Laboratory data

When GaSb (ZnS type, to NaCl or NiAs type (coordination 4 to 6)) is measured, the transition pressure is 6.2 GPa. When CsPbI3 (Pnma, to monoclinic C2/m, onset on loading; complete at 18.1 GPa) is measured, the transition pressure is 6.9 GPa. When ZnSe (to metallic state) is measured, the transition pressure is 13 GPa. When MnSe (Fm-3m, powder, α, B1 (NaCl type), to B8 (NiAs type), approximate onset, B1 persists to 15 GPa) is measured, the transition pressure is 10 GPa. When MgCO3 (rhombohedral phase I, to orthorhombic phase II, onset at high temperature, 2400 K) is measured, the transition pressure is 85 GPa. Researchers measured Cs (fcc, to orthorhombic Cmcm) and found that its transition pressure is 4.2 GPa. When ZnO (P63mc, wurtzite, to rock salt) is measured, the transition pressure is 9.5 GPa. Researchers measured P (black phosphorus (A17, orthorhombic), onset, to semimetallic hexagonal structure, approximate) and found that its transition pressure is 5 GPa. When Fe (P63/mmc, ε (hcp), to bcc α, reverse transition on unloading from shock) is measured, the transition pressure is 9.9 GPa. When AlN (P63mc, wurtzite, to rock-salt (NaCl), on loading) is measured, the transition pressure is 14 GPa. When SiO2 (α crystal, under shock) is measured, the transition pressure is 14.5 GPa. Researchers measured AlAs (F-43m, zincblende, to NiAs structure, on loading) and found that its transition pressure is 12.4 GPa.